Measured properties

compound	resistivity (experimental) [μΩ cm]
Cu0.508Au0.492 (25 wt% Cu, 273 K)	13.93
Cd (273 K)	6.7
W (99.9% pure)	6.4
TiSi2 (minimum in resistivity curve, 1673 K)	100
TiHfInC (300 K)	27
Au (printed as conductivity, 293 K)	2.44
Rb2(Pt(CN)4)(FHF)0.40 (I4/mcm, conductivity along Pt chain, maximum of measured crystals, along c, 298 K)	625
Ir (ideal, residual resistivity subtracted, 80 K)	0.72
Tl (273 K)	16.2
Na (Im-3m, bcc, 273 K)	4.27
WO2 (rutile or MoO2 type, 300 K)	3000
Ru (P63/mmc, close-packed hexagonal)	6.7
Pt0.898Os0.102 (10 wt% Os alloy, 293 K)	33
Rb (printed as conductivity, 273 K)	11.6
Re (P63/mmc, hexagonal close-packed, 293 K)	19.3
Ba (bcc, 293 K)	33
Be (total resistivity, 99.9+% pure, in the basal plane, 300 K)	3.38
Ni0.50Co0.50 (demagnetized state, 298 K)	24
U (polycrystal, α, 99.79% pure, rolled strip annealed 8 h at 600 °C, 203 K)	21.75
Ca70Al29.6Au0.4 (amorphous, metallic glass)	280
Nb (Im-3m, bcc, 273 K)	13.5
Zr (ideal, residual resistivity subtracted, 80 K)	6.4
Cs (Im-3m, bcc, limit for highest purity, annealed, 273 K)	19
Ti3AlC2 (312 MAX phase, 300 K)	35.3
Zn (473 K)	11
W (conductivity, low frequency, 298 K)	5.56
Zn (cph)	5.9
TiSi2 (film, metal on Si crystal reaction, annealed at ≤1000 C)	15
Pt (99.999% pure, annealed, residual resistivity ratio 5000, 500 K)	18.4
Pt (1600 K)	49.5
Pt0.8511Ni0.1489 (polycrystal, annealed)	23.6
Cu5Zn8 (298 K)	10.7